formula	Seebeck coefficient (lab-measured) [μV/K]
Pd (273 K)	-9
LaS1.376 (cation-deficient R3-xS4 phase, metallic conduction, 323 K)	-20
NdB6	0.4
Fe2B	-28
RhB1.1 (boron content approximate)	0.6
Pd (Fm-3m, fcc, absolute)	-9.54
Zn (in the basal plane, 273 K)	2.2
TiC0.69 (approximate value)	-1.5